Experimental results

compound	activation energy of diffusion (experimental) [eV]
SiO2 (amorphous, film, B2O3 or glass source, for B)	3.4
Li (for Sb)	1.8
Ta (α, for H, 233 to 523 K)	0.15
Si (interstitial oxygen, about 300 °C to melting point, for O)	2.44
Si (intrinsic doping conditions, for As)	3.99
Al (for H)	0.47
Zr (Im-3m, β (bcc), for Zr)	1.2
Si (intrinsic diffusion, for As)	4.2
NiAl (Pm-3m, B2, for Ni)	3.19
PbCl2 (powder, pressed powder, for Pb, 453 to 543 K)	1.65
Si (effective diffusivity of interstitial Au, dislocated crystals, for Au, 1232 to 1563 K)	1.7
SiO2 (amorphous, film, from ion drift mobility, for Li)	0.47
GaAs (excess arsenic pressure, for Mn)	2.49
Nb (Im-3m, bcc, for N)	1.6686
Si (amorphous, film, hydrogenated a-Si:H, n-type, 1000 ppm gas-phase doping, deuterium tracer, for H, 403 to 573 K)	1.5
Si (high-temperature value, for O)	2.54
PbSe (for Sb, 923 to 1123 K)	2
Fe (Fm-3m, γ, for C)	1.405
(Fe2O3)55(MnO)26(ZnO)19 (spinel, extrinsic, migration energy only, independent of vacancy density, for Fe)	1.5
Si (low dopant concentration, below 1e18 cm-3, for B)	3.46
RbCl (high neutron dose, for Kr, 633 to 973 K)	0.44
InSb (for Te)	0.57
Si (near-surface region, high Au concentration, dissociative diffusion, for Au, 1223 to 1373 K)	1.19
GaAs (for Cd)	2.4